Experimental results

Researchers measured InN (P63mc, wurtzite, 300 K) and found that its refractive index is 2.9.
When ZnO (film, at 650 nm, evaporated layer) is measured, the refractive index is 1.99.
When Na2SiO3 (at 589 nm, least principal value) is measured, the refractive index is 1.518.
When NaAl8V10O38(H2O)30 (at 589 nm, vanalite, least principal value) is measured, the refractive index is 1.71.
When Tl3AsS4 (at 633 nm, along [001]) is measured, the refractive index is 2.825.
Researchers measured Al2SiO4F1.962(OH)0.038 (at 589 nm, topaz, greatest principal value) and found that its refractive index is 1.6176.
Researchers measured Pb4Cu4Cl8(OH)8(H2O) (at 589 nm, cumengeite, in the basal plane) and found that its refractive index is 2.041.
When MgO (at 9000 nm, Irtran 5 material) is measured, the refractive index is 1.406.
Researchers measured SiO2 (at 589 nm, tridymite, synthetic, orthorhombic, greatest principal value) and found that its refractive index is 1.473.
When CdTe (film, at 10000 nm) is measured, the refractive index is 2.66.
Researchers measured Ba(ClO4)2(H2O)3 (hexagonal, single value) and found that its refractive index is 1.533.
Researchers measured ZnS (at 3000 nm) and found that its refractive index is 2.29.
When GaP (at 8330 nm) is measured, the refractive index is 2.981.
When MgSO4(H2O)7 (at 589 nm, epsomite, greatest principal value) is measured, the refractive index is 1.46.
When MnSO4(H2O) (at 589 nm, szmikite, least principal value) is measured, the refractive index is 1.57.
Researchers measured KAlSi3O8 (C2/m, at 589 nm, high sanidine, middle principal value) and found that its refractive index is 1.522.
Researchers measured Ni(NO3)2(H2O)6 (at 589 nm, least principal value) and found that its refractive index is 1.422.
When Pb2Zn2Fe5(AsO4)5O4 (P-1, at 589 nm, jamesite, middle principal value) is measured, the refractive index is 1.995.
When BaFe4(OH)5(AsO4)3(H2O)5 (at 589 nm, least principal value) is measured, the refractive index is 1.718.
Researchers measured NaH2PO4(H2O)2 (orthorhombic, single listed value) and found that its refractive index is 1.4629.
Researchers measured ZnO (powder, hexagonal, pigment) and found that its refractive index is 2.01.
When Cs2Fe(SO4)2(H2O)6 (at 434 nm, least principal value) is measured, the refractive index is 1.5105.
Researchers measured Ge28Sb12Se60 (amorphous, infrared glass) and found that its refractive index is 2.62.
Researchers measured Se (at 1060 nm, along c, 293 K) and found that its refractive index is 3.61.
When Mg5(CO3)4(OH)2(H2O)4 (at 589 nm, hydromagnesite, least principal value, 298 K) is measured, the refractive index is 1.527.
Researchers measured Tl2Zn(SO4)2(H2O)6 (at 486 nm, monoclinic, least principal value) and found that its refractive index is 1.6037.
Researchers measured CaSO4(H2O)2 (powder, gypsum, pigment, single average value) and found that its refractive index is 1.53.
Researchers measured (NH4)2Zn(SO4)2(H2O)6 (at 589 nm) and found that its refractive index is 1.493.
When Si (optical region) is measured, the refractive index is 3.49.
Researchers measured Ca (at 589 nm) and found that its refractive index is 0.29.
When Ca3Mn1.5Al0.5(SiO4)2(OH)4 (at 589 nm, henritermierite, along c) is measured, the refractive index is 1.8.
Researchers measured MgO (film, at 550 nm) and found that its refractive index is 1.74.